Reported measurements

According to lab measurements, Mg2Al4Si5O18 (ceramic, cordierite, commercial ceramic, density 2.40 g/cm3, zero porosity, 673 K) has a thermal conductivity of 3 W/(m K).
According to lab measurements, Mg1.96Fe0.04SiO4 (Pnma, polycrystal, olivine (forsterite), mineral aggregate, average over orientations, 298 K) has a thermal conductivity of 5.06 W/(m K).
According to lab measurements, AlN (ceramic, packaging ceramic) has a thermal conductivity of 170 W/(m K).
According to lab measurements, LiMgPO4 (ceramic, tape sintered at 950 C) has a thermal conductivity of 7.1 W/(m K).
In the laboratory, Al6Si2O13 (ceramic, mullite, density 2.8 g/cm3, 400 K) shows a thermal conductivity of 5.2 W/(m K).
According to lab measurements, Al2O3 (corundum, 300 K) has a thermal conductivity of 34 W/(m K).
In the laboratory, Mg (373 K) shows a thermal conductivity of 159.3 W/(m K).
In the laboratory, UO2.05 (4.7% porosity, 670 K) shows a thermal conductivity of 3.55 W/(m K).
According to lab measurements, Al2O3 (bulk) has a thermal conductivity of 27 W/(m K).
In the laboratory, Xe (solid, at the triple point, 161.4 K) shows a thermal conductivity of 0.111 W/(m K).
According to lab measurements, SnTe (1e+21 carriers per cm³, lattice part, pristine, p-type, 298 K) has a thermal conductivity of 2.88 W/(m K).
In the laboratory, Si (298 to 373 K) shows a thermal conductivity of 150 W/(m K).
According to lab measurements, SiC (ceramic, sintered, coarse-grained, 0.5-0.6% porosity, 293 K) has a thermal conductivity of 110 W/(m K).
According to lab measurements, Cr2S3 has a thermal conductivity of 2.43 W/(m K).
According to lab measurements, MgO (ceramic, typical insulator ceramic) has a thermal conductivity of 39.7 W/(m K).
According to lab measurements, H2O (ice, 223 K) has a thermal conductivity of 2.85 W/(m K).
In the laboratory, Mg1.84Fe0.16SiO4 (polycrystal, olivine, total including radiative part, 1273 K) shows a thermal conductivity of 2.5 W/(m K).
In the laboratory, Si (bulk, 300 K) shows a thermal conductivity of 156 W/(m K).
According to lab measurements, SrF2 has a thermal conductivity of 8.5 W/(m K).
In the laboratory, La2Zr2O7 (Fd-3m, pyrochlore, 1473 K) shows a thermal conductivity of 1.5 W/(m K).
In the laboratory, Bi (trigonal, 291 K) shows a thermal conductivity of 8.1 W/(m K).
In the laboratory, Zn shows a thermal conductivity of 122.96 W/(m K).
In the laboratory, Cd (in the basal plane, 83 K) shows a thermal conductivity of 113 W/(m K).
According to lab measurements, Bi2Te3 (tetradymite) has a thermal conductivity of 3 W/(m K).